Experimental results

Al2O3 (sapphire, 50 Hz to 1 GHz, in the basal plane, 293 K) was studied experimentally, and its static permittivity equals 9.4. CaF2 (Fm-3m, fluorite, slowly varying field) was studied experimentally, and its static permittivity equals 6.7. PbTe (Fm-3m, rock salt) was studied experimentally, and its static permittivity equals 414. As measured, PbTi0.4606Zr0.5194Cd0.01W0.01O3 (ceramic, poled, constant stress, along poling axis, along c) is found to have a static permittivity of 560. Sr0.75Ba0.25Nb2O6 (tungsten bronze, at 0.01 MHz, along c, 298 K) was studied experimentally, and its static permittivity equals 6500. Sr0.75Ba0.25Nb2O6 (P4bm, tetragonal tungsten bronze, along a) was studied experimentally, and its static permittivity equals 500. As measured, Ba2NaNb5O15 (along z, 303 K) is found to have a static permittivity of 51. As measured, GaAs (semi-insulating, at 10 GHz) is found to have a static permittivity of 13.